Reported measurements

compound, source, unit cell
"Ga3Ta (I4/mmm, D022)", measured, "a = 3.796 Å, c = 8.704 Å"
Ni2GaAs (hexagonal), measured, a = 3.84 Å
Ca5In2Sb6 (orthorhombic), measured, "a = 14.256 Å, b = 12.133 Å, c = 4.572 Å"
Fe12Sb12O32S2 (versiliaite), measured, "a = 8.499 Å, b = 8.326 Å, c = 11.935 Å"
"V3Ni (Pm-3n, Cr3Si type)", measured, a = 4.7 Å
"Cs (bcc, 0 K)", measured, a = 6.045 Å
"Mg2VO4 (Fd-3m, spinel)", measured, a = 8.4 Å
"C9FeCl2 (stage 1 graphite intercalation compound, c-axis identity period (layer repeat))", measured, c = 9.51 Å
"(NH4)6Sn3S9(H2O)1.3 (monoclinic, 100 K)", measured, "a = 16.987 Å, b = 10.548 Å, c = 21.087 Å"
"TiN0.26 (P63/mmc, disordered hexagonal, after hydrogen evacuation at 320 C)", measured, "a = 2.956 Å, c = 4.765 Å"
"Au2Ho (I4/mmm, CaC2 type)", measured, "a = 3.676 Å, c = 8.934 Å"
"Na1.6Li0.3Al10.7O17 (R-3m, film, β''-Al2O3 type, single-crystal film)", measured, "a = 5.61 Å, c = 33.565 Å"
"TiB2 (P6/mmm, AlB2 type)", measured, "a = 3.03 Å, c = 3.21 Å"
"Cr5Al8 (R3m, D8_10 (Cr5Al8 type))", measured, "a = 12.7 Å, c = 7.9 Å"
"SmRh3B2 (P6/mmm, CeCo3B2 type)", measured, "a = 5.437 Å, c = 3.09 Å"
Fe2N (ζ (orthorhombic)), measured, "a = 5.53 Å, c = 4.42 Å"
Ca2Mg5Si8O22(OH)2 (tremolite), measured, "a = 9.78 Å, c = 5.26 Å"
"Sr2FeMoO6 (I4/m, polycrystal, double perovskite, tetragonal I4/m, 78.07% Fe/Mo order, 298 K)", measured, "a = 5.571 Å, c = 7.9 Å"
AgSbS2 (miargyrite), measured, "a = 13.2 Å, b = 4.4 Å, c = 12.86 Å"
"MnSeO4 (β, ZnSO4 type)", measured, a = 4.932 Å
"Ca10Mg0.8(SiO4)3.4(AlO4)0.6O2Cl (I-42m, alinite)", measured, "a = 10.46 Å, c = 8.6 Å"
"Fe1.2Cr0.8O3 (powder, γ (cubic), oxidised from 78 nm spinel)", measured, a = 8.298 Å
"OsSi2 (β-FeSi2 type, orthorhombic, 300 K)", measured, "a = 10.15 Å, b = 8.117 Å, c = 8.223 Å"
"Ca5(PO4)3F (P63/m, fluorapatite, natural sedimentary apatite, near-fluorapatite composition)", measured, a = 9.372 Å
"Rh2Ge (orthorhombic, distorted Ni2In type)", measured, "a = 5.44 Å, b = 7.57 Å, c = 4 Å"
"CaGa6Te10 (R32, rhombohedral, hexagonal axes)", measured, "a = 14.42 Å, c = 17.65 Å"
"FeO(OH) (goethite, Pbnm setting)", measured, "a = 4.64 Å, b = 10 Å, c = 3.03 Å"
Te5O4F22 (I41/a), measured, "a = 9.816 Å, c = 20.341 Å"
"AlN (P63mc, film, wurtzite, epitaxial film on sapphire, after high-temperature annealing, 298 K)", measured, "a = 3.121 Å, c = 4.978 Å"
"BaTm0.5Pa0.5O3 (Fm-3m, (NH4)3FeF6 type)", measured, a = 8.692 Å
"Cs (Im-3m, bcc)", measured, a = 6.2 Å
Li2FeSiO4 (Pmnb), measured, "a = 6.285 Å, b = 10.659 Å, c = 5.036 Å"